{"formula": "InP (direct gap, linear near room temperature)", "source": "lab-measured", "temperature slope of the gap [meV/K]": -0.29}
{"formula": "AlSb (indirect gap, linear near room temperature)", "source": "lab-measured", "temperature slope of the gap [meV/K]": -0.35}
{"formula": "GaAs (from fit to gap versus temperature, 300 K)", "source": "lab-measured", "temperature slope of the gap [meV/K]": -0.45}
{"formula": "BiSeI", "source": "lab-measured", "temperature slope of the gap [meV/K]": -0.65}